Ba(Gd0.5Ta0.5)O3 (perovskite-type) by measurement -> density 7.676 g/cm³
Ni3B2 by measurement -> density 7.5 g/cm³
Al6Si2O13 (mullite, specific gravity) by measurement -> density 3.2 g/cm³
NiSb (breithauptite, hexagonal) by measurement -> density 8.74 g/cm³
Hg3S2Cl2 (γ (kenhsuite), orthorhombic, metastable phase, from X-ray cell) by measurement -> density 6.87 g/cm³
Fe0.8786Si0.1214 (6.5 wt% Si silicon steel) by measurement -> density 7.48 g/cm³
Al2Si2O5(OH)4 (Cc, dickite, 298 K) by measurement -> density 2.6 g/cm³
Al by measurement -> density 2.734 g/cm³